Experiment gives TiFe2 (P63/mmc, MgZn2 type, 64.6 at% Fe) a unit cell of a = 4.777 Å, c = 7.807 Å.
Experiments find that LiNi0.5Ti0.5O2 (Fm-3m, disordered NaCl type) has a unit cell of a = 4.144 Å.
Experiment gives MgAs4 (P41212) a unit cell of a = 5.385 Å, c = 15.798 Å.
Experiments find that Cu2Se (orthorhombic, 293 K) has a unit cell of a = 4.137 Å, b = 7.022 Å, c = 20.39 Å.
Experiments find that Fe3Sn (P63/mmc, D0_19, phase stable 760-900 C) has a unit cell of a = 5.46 Å, c = 4.36 Å.
Experiments find that Ca(IO3)2 (lautarite) has a unit cell of a = 7.148 Å, b = 11.304 Å, c = 7.28 Å.
Experiment gives Li2LaTa2O7 (I4/mmm, Ruddlesden-Popper n=2) a unit cell of a = 3.925 Å, c = 19.089 Å.
Experiment gives Tl2Ba2CuO6 (Tl-2201) a unit cell of a = 3.85 Å.
Experiments find that TcSi (P213, FeSi type) has a unit cell of a = 4.755 Å.
Experiment gives PrOs4Sb12 (Im-3, filled skutterudite) a unit cell of a = 9.299 Å.
Experiment gives Zr92.5Sc14Y1O207.5 (t' (tetragonal), pseudo-cubic fluorite-type cell) a unit cell of a = 5.088 Å, c = 5.126 Å.
Experiment gives Fe3SnC (cubic, fcc metal sublattice with interstitial C) a unit cell of a = 3.86 Å.